Task: give the experimental result for NaCl (along [100]).
Answer: Young's modulus 43 GPa